Reported measurements

formula & method & resistivity [μΩ cm] \\
\hline
As (rhombohedral, 293 K) & experiment & 40 \\
Ti55Nb30Si10B5 (amorphous) & experiment & 180 \\